Values from experiment

formula & method & core-level binding energy [eV] \\
\hline
Ga2O3 (O 1s, average of database entries, for O) & experiment & 530.9 \\
Mo0.85Re0.15S2 (4f7/2, Re2-Re cluster, for Re) & experiment & 41.6 \\